Measured properties

compound, source, refractive index
"K2MgF4 (at 589 nm, least principal value)", experimental, 1.377